Experimental results

Experiments find that Al2SiO5 (sillimanite, Pbnm setting) has a unit cell of a = 7.488 Å, b = 7.681 Å, c = 5.777 Å.

Experiment gives NH4UF6 (orthorhombic) a unit cell of a = 5.83 Å, b = 11.89 Å, c = 8.03 Å.

Experiments find that CuGa0.75In0.25S1.5Se0.5 (F-43m, film, sphalerite, cubic sphalerite subcell, spray pyrolysis) has a unit cell of a = 5.56 Å.

Experiments find that Na2Ge2Se5 (orthorhombic, second modification) has a unit cell of a = 13.507 Å, b = 13.363 Å, c = 11.034 Å.

Experiments find that LiOH(H2O) (monoclinic) has a unit cell of a = 7.37 Å, b = 8.26 Å, c = 3.19 Å.

Experiments find that KH (Fm-3m, rocksalt) has a unit cell of a = 5.698 Å.

Experiment gives ZnSe (cubic cell) a unit cell of a = 5.67 Å.

Experiments find that DyIrGe2 (YIrGe2 type) has a unit cell of a = 4.256 Å, b = 15.93 Å, c = 8.815 Å.